YBa2Cu3O7 (orthorhombic, before irradiation) by measurement -> superconducting temperature 91 K
Nb3Sn (polycrystal, A15, midpoint, doped with 2 at.% Zr) by measurement -> superconducting temperature 17 K
Os0.15W0.85 by measurement -> superconducting temperature 2.2 K
Bi2Sr2CaCu2O8 (2212, ideal formula) by measurement -> superconducting temperature 90 K
Nb3Au (Im-3m, A2, arc-melted, quick-quenched) by measurement -> superconducting temperature 1.2 K
Ti0.6V0.4 (bcc) by measurement -> superconducting temperature 7 K
BaFe1.8Co0.2As2 by measurement -> superconducting temperature 22 K
Ba0.65K0.35BiO3 by measurement -> superconducting temperature 24 K
CMo0.75Ta0.25 (Fm-3m, B1) by measurement -> superconducting temperature 8.5 K
Y0.9Pr0.1Ba2Cu3O7 by measurement -> superconducting temperature 86 K
YBa2Cu3O7 (ceramic, Y-123, onset, coprecipitation synthesis) by measurement -> superconducting temperature 91 K
Tl2Ba2CuO6 (lower oxygen content, not overdoped) by measurement -> superconducting temperature 80 K
UCoGe (orthorhombic) by measurement -> superconducting temperature 0.6 K
H0.12Ta0.88 (cubic, bcc) by measurement -> superconducting temperature 2.8 K
SrIr2 (Laves) by measurement -> superconducting temperature 5.7 K
CMo0.2Ta0.8 (Fm-3m, B1) by measurement -> superconducting temperature 7.5 K
Mo0.95Re0.05 (bcc) by measurement -> superconducting temperature 1.5 K
YBa2Cu3O7 (slightly oxygen-deficient, O content 7-δ) by measurement -> superconducting temperature 90 K
W2B (I4/mcm, C16) by measurement -> superconducting temperature 3.2 K
NbSiAs by measurement -> superconducting temperature 8.2 K
YBa2Cu3O6.8 by measurement -> superconducting temperature 90 K
(Cu0.5C0.5)Ba2Ca2Cu3O9 ((Cu,C)-1223, oxygen excess of unstated delta) by measurement -> superconducting temperature 67 K
Nb3Ge (film, A15, thin film) by measurement -> superconducting temperature 24 K
Bi2Sr2Ca2Cu3O10 (Bi-2223) by measurement -> superconducting temperature 107 K